Ni (Fm-3m, fcc) | lab-measured | pressure derivative of the bulk modulus 6.07
La | lab-measured | pressure derivative of the bulk modulus 1.6
PbF2 (adiabatic, from elastic constants, 296 K) | lab-measured | pressure derivative of the bulk modulus 7.13
CsCl (isothermal) | lab-measured | pressure derivative of the bulk modulus 4.8
CaO (Fm-3m, lime) | lab-measured | pressure derivative of the bulk modulus 5.3
Pb (P63/mmc, hcp, high-pressure phase, extrapolated to zero pressure) | lab-measured | pressure derivative of the bulk modulus 5.23
NaCl (Fm-3m, NaCl structure, 300 K) | lab-measured | pressure derivative of the bulk modulus 5.35
Cs0.89(Fe2.97Fe0.03)(Si3.08Fe0.90Al0.02)O10(OH)2 (C2/m, tetra-ferri-annite) | lab-measured | pressure derivative of the bulk modulus 21
Y2O3 | lab-measured | pressure derivative of the bulk modulus 4.1
Al (Fm-3m, polycrystal, fcc) | lab-measured | pressure derivative of the bulk modulus 4.4
RbBr (B1, low-pressure phase) | lab-measured | pressure derivative of the bulk modulus 5.6
UO2 (Fm-3m, fluorite, uncertainty 3.6) | lab-measured | pressure derivative of the bulk modulus 3.7
Fe7C3 (ferromagnetic, from 0-7 GPa compression fit, 300 K) | lab-measured | pressure derivative of the bulk modulus 6.9
Mg2SiO4 (Fd-3m, ringwoodite, isothermal) | lab-measured | pressure derivative of the bulk modulus 4
Co2SiO4 (Fd-3m, γ, spinel, isothermal, uncertainty ±4.6) | lab-measured | pressure derivative of the bulk modulus 5
Fe3C (cementite, ferromagnetic state, 300 K) | lab-measured | pressure derivative of the bulk modulus 5.1
CaO (Fm-3m, rock salt, isothermal, from single-crystal elastic constants, 298 K) | lab-measured | pressure derivative of the bulk modulus 4.84
C70 (fcc, 365 K) | lab-measured | pressure derivative of the bulk modulus 16
H2 (solid, isothermal, Vinet fit to 5.4-26.5 GPa data, 4 K) | lab-measured | pressure derivative of the bulk modulus 7.19
Ir | lab-measured | pressure derivative of the bulk modulus 4.8
CO2 (ice) | lab-measured | pressure derivative of the bulk modulus 7.8
Cu2O (powder, cuprite, isothermal) | lab-measured | pressure derivative of the bulk modulus 5.7
MgO | lab-measured | pressure derivative of the bulk modulus 3.9
CsCl (CsCl structure, from pressure derivatives of single-crystal elastic constants) | lab-measured | pressure derivative of the bulk modulus 5.764
Ca | lab-measured | pressure derivative of the bulk modulus 2.6
SiO2 (α-quartz, adiabatic K_S, isothermal pressure derivative, 298 K) | lab-measured | pressure derivative of the bulk modulus 6.4
LiBr (Fm-3m, NaCl structure, adiabatic, dB_S/dP, 298 K) | lab-measured | pressure derivative of the bulk modulus 5.39
Au0.7580Ni0.2420 (296.5 K) | lab-measured | pressure derivative of the bulk modulus 5.99
CsCl (Pm-3m, isothermal) | lab-measured | pressure derivative of the bulk modulus 5.1
UB2 | lab-measured | pressure derivative of the bulk modulus 3.8
LiF (Fm-3m, NaCl structure, isothermal pressure derivative of adiabatic modulus, 298 K) | lab-measured | pressure derivative of the bulk modulus 5.12
MgGeO3 (powder, ilmenite structure) | lab-measured | pressure derivative of the bulk modulus 3.6